[measured] Al2O3 (ceramic, cutting tool material): bulk modulus = 234 GPa
[measured] Fe2SiO4 (Pnma, fayalite, adiabatic, Hashin-Shtrikman average of single-crystal moduli, 440 K): bulk modulus = 133.6 GPa
[measured] NaBr (Fm-3m, rock salt, adiabatic, from single-crystal elastic constants, 298 K): bulk modulus = 20.21 GPa
[measured] KAlSi3O8 (I4/m, hollandite-I, isothermal, K' = 4, 300 K): bulk modulus = 183 GPa
[measured] BeO (polycrystal, 293 K): bulk modulus = 224 GPa
[measured] LiCl: bulk modulus = 31.9 GPa
[measured] BeO (P63mc, wurtzite, isothermal): bulk modulus = 212 GPa
[measured] PbSe (cubic, from elastic constants): bulk modulus = 47.7 GPa
[measured] SiO2 (P6222, β-quartz, 873 K): bulk modulus = 56.4 GPa
[measured] AgCl (from single-crystal elastic constants, 260 K): bulk modulus = 44.5 GPa
[measured] Ag (Fm-3m, fcc, isothermal): bulk modulus = 103 GPa
[measured] La0.75Fe3CoSb12 (Im-3, skutterudite, 98% dense, 298 K): bulk modulus = 84 GPa
[measured] C70 (rhh, extrapolated from above 0.2 GPa, 296 K): bulk modulus = 8.5 GPa
[measured] FeSiO3 (ferrosilite (orthopyroxene)): bulk modulus = 101 GPa
[measured] Er (P63/mmc, hcp, 300 K): bulk modulus = 44.4 GPa
[measured] SiO2 (coesite, adiabatic, Voigt-Reuss-Hill average, 298 K): bulk modulus = 113.7 GPa
[measured] TlBr (Pm-3m, CsCl type, adiabatic, 300 K): bulk modulus = 22.43 GPa
[measured] Al (adiabatic, 293 K): bulk modulus = 76.34 GPa
[measured] CsI (polycrystal, cubic, polycrystal average from single-crystal data, 293 K): bulk modulus = 13 GPa
[measured] C60 (Fm-3m, polycrystal, fcc, adiabatic, 293 K): bulk modulus = 10.02 GPa
[measured] Ta (Im-3m, bcc, 298 K): bulk modulus = 196 GPa
[measured] NaCl (Fm-3m, rocksalt, adiabatic): bulk modulus = 25 GPa
[measured] N (I213, cubic gauche, Vinet fit over 42-134 GPa extrapolated to zero pressure, B' fixed at 4): bulk modulus = 301 GPa
[measured] Fe2Si2O6 (Pbca, orthoferrosilite): bulk modulus = 100 GPa
[measured] RuO2 (isothermal, pressure derivative assumed 4): bulk modulus = 270 GPa
[measured] V (Im-3m, bcc): bulk modulus = 161.9 GPa
[measured] CsPbCl3 (Pm-3m, cubic perovskite, adiabatic, Hill average from single-crystal elastic constants, 323 K): bulk modulus = 20.5 GPa
[measured] Al (298 K): bulk modulus = 71 GPa
[measured] Ti2AlN (MAX 211): bulk modulus = 169 GPa
[measured] BeO (P63mc, bromellite): bulk modulus = 240 GPa
[measured] C (diamond): bulk modulus = 447 GPa
[measured] MnO (Fm-3m, rock salt, isothermal, 280 K): bulk modulus = 149.22 GPa